Laboratory data

According to lab measurements, RbUF6 (orthorhombic) has a unit cell of a = 5.82 Å, b = 11.89 Å, c = 8.03 Å.